Values from experiment

compound	unit cell (experimental)
SrFeO3 (perovskite, cubic or pseudocubic cell)	a = 3.869 Å
ZnGeP2	c = 10.722 Å